Values from experiment

| compound | electron mobility [cm²/(V s)], lab-measured |
|---|---|
| Fe3O4 (film, 1.2e+22 carriers per cm³, effective, 41 nm epitaxial film, slope at 30 T, Hall, 295 K) | 0.065 |
| InP (low doping, low field, 298 K) | 4900 |
| InN (film, 3.9e+18 carriers per cm³, MOVPE on GaN nucleation layer on sapphire) | 939 |
| Ga2O3 (C2/m, 4.9e+18 carriers per cm³, β, Si-doped, n-type, (100) substrate, EFG grown, Hall, 298 K) | 93 |